Reported measurements

Cu2HgI4 (F-43m, γ, cubic B3, high-temperature phase, above 90 C) | measured | unit cell a = 6.115 Å
Ni5SnB2O10 | measured | unit cell a = 9.302 Å, b = 6.089 Å, c = 12.28 Å